Reported measurements

Zr (sublimation enthalpy at 298 K, 298 K) by measurement -> cohesive energy 610 kJ/mol
AgI (enthalpy of atomisation at 298 K, 298 K) by measurement -> cohesive energy 453 kJ/mol
Mg (atomisation enthalpy at 25 C, 298 K) by measurement -> cohesive energy 147 kJ/mol
S (rhombic, standard enthalpy of atomisation from standard state, not 0 K) by measurement -> cohesive energy 277 kJ/mol
Yb (enthalpy of atomisation) by measurement -> cohesive energy 152 kJ/mol
Re (standard sublimation enthalpy) by measurement -> cohesive energy 791 kJ/mol
Th (Fm-3m, fcc, sublimation enthalpy at 298 K, 298 K) by measurement -> cohesive energy 602 kJ/mol
Ru (hcp, standard enthalpy of atomisation, 298 K) by measurement -> cohesive energy 643 kJ/mol
Re (P63/mmc, hcp, standard enthalpy of atomisation) by measurement -> cohesive energy 777 kJ/mol
Li (bcc, heat of atomization) by measurement -> cohesive energy 159 kJ/mol
B (sublimation enthalpy at 25 C, 298 K) by measurement -> cohesive energy 565 kJ/mol
MgS by measurement -> cohesive energy 739 kJ/mol
Rh (enthalpy of sublimation at 25 C, 298 K) by measurement -> cohesive energy 577 kJ/mol
La (heat of sublimation at 25 C, 298 K) by measurement -> cohesive energy 431 kJ/mol
Pu (standard enthalpy of atomization) by measurement -> cohesive energy 345 kJ/mol
BeO by measurement -> cohesive energy 1170 kJ/mol
Pr (0 K) by measurement -> cohesive energy 357 kJ/mol
V (enthalpy of sublimation) by measurement -> cohesive energy 516 kJ/mol
Rb (atomisation enthalpy) by measurement -> cohesive energy 86 kJ/mol
Al (fcc, enthalpy of formation of monatomic gas) by measurement -> cohesive energy 322 kJ/mol
Pb (standard atomisation enthalpy at 298 K, 298 K) by measurement -> cohesive energy 195 kJ/mol
Pb (atomisation enthalpy at 298 K from standard-state element, 298 K) by measurement -> cohesive energy 195 kJ/mol
Th (sublimation enthalpy to monatomic gas at 298 K, 298 K) by measurement -> cohesive energy 598 kJ/mol
Sc (atomisation enthalpy) by measurement -> cohesive energy 378 kJ/mol
W (bcc, atomisation enthalpy at 298 K, 298 K) by measurement -> cohesive energy 837 kJ/mol
Ba(OH)2(H2O)8 (enthalpy of atomisation at 298.15 K, 298 K) by measurement -> cohesive energy 9930 kJ/mol
Po (enthalpy of atomization at 298 K, 298 K) by measurement -> cohesive energy 144 kJ/mol
CsF by measurement -> cohesive energy 711 kJ/mol
Li (sublimation enthalpy at 298.15 K, 298 K) by measurement -> cohesive energy 161 kJ/mol
C (enthalpy of atomisation at 298 K, 298 K) by measurement -> cohesive energy 717 kJ/mol
Pb (standard enthalpy of atomisation from the element's standard state, not 0 K energy) by measurement -> cohesive energy 195 kJ/mol
Ge (enthalpy of atomization at 298.15 K, 298.15 K) by measurement -> cohesive energy 377 kJ/mol